Experimental results

formula, source, core-level binding energy [eV]
"ZrMn2H3 (3d5/2, relative to Fermi level, for Zr)", experimental, 179.2
"PbS (Fm-3m, film, rock-salt, 2p3/2, for S)", experimental, 160.5
"Sb (4s1/2, for Sb)", experimental, 152
"GaAs (2p3/2, chemically etched surface, for As)", experimental, 1323
"Cu0.1Pd0.9 (3p1/2, for Pd)", experimental, 559.8
"LaB6 ((001) face, 5p3/2, relative to Fermi level, for La)", experimental, 18
"K2Ni(CN)4 (2p1/2, for Ni)", experimental, 872
"LiNbO3 (R3c, 1s, Ti-diffused surface after Ar+ etching, C1s = 284.58 eV, for Li)", experimental, 57.08
"C3N4 (powder, graphitic, N 1s, sp2 N in C-N=C, adventitious C at 284.6 eV, for N, 298 K)", experimental, 398.5
"Be2SiO4 (O 1s, non-bridging oxygen, orthosilicate composition, for O)", experimental, 531.6
"Au (4f7/2, conventional charge-reference value, for Au)", experimental, 84
"Al2Si2O5(OH)4 (kaolinite, 1s, C 1s = 284.4 eV reference, for O)", experimental, 531.3